Reported measurements

compound & method & piezoelectric coefficient e31 [C/m²] \\
\hline
CdS (P63mc, wurtzite) & experiment & -0.24 \\
ZnO (hexagonal, class 6mm) & experiment & -0.61 \\
Li2B4O7 (298 K) & experiment & 0.24 \\
Pb(Mg0.2167Nb0.4333Ti0.35)O3 (ceramic, poled, 298 K) & experiment & -5 \\
PbMg0.2233Nb0.4467Ti0.33O3 (film, effective thin-film e31,f, single-crystal film on MgO) & experiment & -5 \\
ZnO (film, effective thin-film e31,f; sputtered single-crystal film on Si) & experiment & -1 \\
AlN (P63mc, wurtzite, 298 K) & experiment & -0.58 \\
BaTiO3 (ceramic, poled ceramic) & experiment & -4.4 \\
Pb(Mg0.2333Nb0.4667Ti0.3)O3 (pseudo-tetragonal (4mm), poled along [001]) & experiment & -2.4 \\
LiTaO3 & experiment & -0.22 \\
K0.47Na0.53NbO3 ([001]C-poled) & experiment & -5.9 \\
AlN (P63mc, film, wurtzite, effective e31,f of substrate-clamped film) & experiment & -1.1 \\
BaTiO3 (ceramic, poled, transversely isotropic) & experiment & -4.4 \\